{"formula": "MgCl2", "source": "experimental", "formation enthalpy [kJ/mol]": -644.8}
{"formula": "WO2", "source": "experimental", "formation enthalpy [kJ/mol]": -587}
{"formula": "NiF2 (298 K)", "source": "experimental", "formation enthalpy [kJ/mol]": -651.4}
{"formula": "SiO2 (amorphous, 298.15 K)", "source": "experimental", "formation enthalpy [kJ/mol]": -903.49}
{"formula": "IrO2", "source": "experimental", "formation enthalpy [kJ/mol]": -249.4}
{"formula": "CuO", "source": "experimental", "formation enthalpy [kJ/mol]": -154.6}
{"formula": "TiB2", "source": "experimental", "formation enthalpy [kJ/mol]": -293.3}
{"formula": "AlH3 (α, 298 K)", "source": "experimental", "formation enthalpy [kJ/mol]": -11.42}
{"formula": "Al2SiO5 (sillimanite, 298.15 K)", "source": "experimental", "formation enthalpy [kJ/mol]": -2573.6}
{"formula": "CrN (298 K)", "source": "experimental", "formation enthalpy [kJ/mol]": -123.4}
{"formula": "Mn2Hg5", "source": "experimental", "formation enthalpy [kJ/mol]": -9.19}
{"formula": "FeSe (NiAs type, 298 K)", "source": "experimental", "formation enthalpy [kJ/mol]": -75}
{"formula": "HgLi", "source": "experimental", "formation enthalpy [kJ/mol]": -88}
{"formula": "NH4NO2 (solid, 298 K)", "source": "experimental", "formation enthalpy [kJ/mol]": -256.5}
{"formula": "(CdSO4)3(H2O)8 (298 K)", "source": "experimental", "formation enthalpy [kJ/mol]": -5190}
{"formula": "AgGaS2 (298 K)", "source": "experimental", "formation enthalpy [kJ/mol]": -302.8}
{"formula": "NiSO4 (298 K)", "source": "experimental", "formation enthalpy [kJ/mol]": -871}
{"formula": "TlSe (298 K)", "source": "experimental", "formation enthalpy [kJ/mol]": -61.3}
{"formula": "K2Se (cubic)", "source": "experimental", "formation enthalpy [kJ/mol]": -375}
{"formula": "LiNO3 (hexagonal, 298 K)", "source": "experimental", "formation enthalpy [kJ/mol]": -483.2}
{"formula": "Tm(NO3)3(H2O)6 (hexahydrate)", "source": "experimental", "formation enthalpy [kJ/mol]": -3012.1}
{"formula": "Ca6Al2(CO3)3(OH)12(H2O)26 (tricarboaluminate, 298 K)", "source": "experimental", "formation enthalpy [kJ/mol]": -16792}
{"formula": "ZnSO4(H2O)6 (bianchite, 298 K)", "source": "experimental", "formation enthalpy [kJ/mol]": -2778}
{"formula": "LiAl(SiO3)2 (spodumene, 298 K)", "source": "experimental", "formation enthalpy [kJ/mol]": -3045}